Values from experiment

formula	Poisson's ratio (experimental)
Th	0.265
Fe (Im-3m, polycrystal, bcc)	0.288
ZnS (polycrystal, CVD standard grade, mixed cubic and hexagonal)	0.29
HfC0.967 (ceramic, hot-pressed, 3% porosity, adjusted to zero porosity, 298 K)	0.18